Values from experiment

CeVO3 (V sublattice ordering) | measured | Néel temperature 135 K
NpCo2 (Fd-3m, MgCu2 type, approximate) | measured | Néel temperature 15 K
CsNiF3 (2L perovskite, three-dimensional ordering of ferromagnetic chains) | measured | Néel temperature 2.613 K
Ni3V2O8 (approximate, onset of incommensurate spin-density-wave order, zero field) | measured | Néel temperature 9 K
EuSe | measured | Néel temperature 4.6 K
ErAgSe2 (polycrystal, upper of two successive transitions, zero field) | measured | Néel temperature 1.3 K
TbVO4 (zircon type) | measured | Néel temperature 0.61 K
GdBa2Cu3O6.75 (ordering of Gd 4f spins) | measured | Néel temperature 2.2 K